formula	mean surface energy (measured) [J/m²]
Au (measurement temperature uncertain)	1.37
Ta (solid at melting point)	2.5
Au (1273 K)	1.4
Sn (at melting point)	0.68
Cr (bcc, 1673 K)	2.3
Fe (bcc, 1748 K)	1.93
Ag (solid, extrapolated to melting point, 1234 K)	1.12
Sn (in argon, 490 K)	0.668
Al2O3 (γ, defect spinel)	1.7
Cu	1.67
Ag (at high temperature)	1.13
Mo	2.2
Nb (surface tension of solid, 2523 K)	2.1
Au (at high temperature)	1.35
NaCl (surface enthalpy, 298 K)	0.276
SiO2 (quartz, surface enthalpy)	1
Al2O3 (ceramic, Sn auxiliary liquid, 1473 K)	1.04
Au (in equilibrium with own vapor, 1300 K)	1.41
Al (polycrystal, foil in vacuum, surface oxide likely, corrected for grain boundary tension, 743 K)	1.196
Ag (fcc, 1173 K)	1.14
Fe (rounded value)	2
Cr (bcc)	2.2
SiO2 (amorphous, fused silica, approximate, solid-vapour)	0.3
Zn (high temperature, printed temperature unit doubtful)	0.83
Ca(OH)2 (powder, surface enthalpy from heat of solution, 296 K)	1.18
Al2O3 (R-3c, corundum (α))	2.6
CeO2 (powder, surface enthalpy, hydrated surface, from nanoparticles)	0.86
Pb (fcc)	0.56
SiO2 (1573 K)	0.307
Pb (in vacuum, 583 K)	0.56
Fe (at melting point)	2.08
Ag (Fm-3m, fcc, 1073 to 1103 K)	1.2